Experimental results

| compound | Néel temperature [K], experimental |
|---|---|
| LuVO3 (distorted perovskite, V sublattice) | 101 |
| XeFeF9 | 112 |
| Gd0.5Er0.5CrO3 (Cr sublattice ordering, canted antiferromagnet, 100 Oe) | 144.28 |
| Fe0.66Ti0.34 | 275 |
| GdIH0.73 | 33 |
| EuSe (paramagnetic to four-sublattice AF-I phase) | 4.6 |
| TmCrO3 (Cr sublattice, canted) | 124 |
| Fe2VSi (upper of two antiferromagnetic transitions, sample-dependent) | 123 |
| MnF2 | 68 |
| NiO (rock salt) | 520 |
| FeO (wüstite, approximate; nonstoichiometric Fe1-xO, varies with x) | 195 |
| ErBa2Cu3O7 (polycrystal, rare-earth moment ordering, oxygen content 7-delta) | 0.6 |
| Nd0.7Y0.3MnO3 (polycrystal) | 63 |
| LiNiPO4 (Pnma, orthorhombic) | 23 |
| NaMnF3 | 66.7 |
| FeAsO4(H2O)2 | 16 |
| UPt3 (small-moment antiferromagnetic phase) | 6 |
| BiFeO3 (G-type antiferromagnet) | 630 |
| PrBa2Cu3O7 (Pr moment ordering; normally prepared, little or no O(5) occupancy, for Pr) | 17 |
| ErCo2B2 (I4/mmm, ThCr2Si2 type) | 3.3 |
| NaMnBi (P4/nmm, PbFCl type) | 375 |
| RbMnF3 (perovskite) | 82 |
| Ho (P63/mmc, hcp, to helical state) | 133 |
| Dy3Al5O12 (garnet) | 2.5 |